Experimental results

Measurements on Co (Fm-3m, β, A1 (fcc), phase stable above 422 C) yield a unit cell of a = 3.569 Å.

By experiment, one obtains for Ca3SiO5 (powder, T1, triclinic, pseudo-orthohexagonal supercell, 293 K) a unit cell of b = 14.27 Å.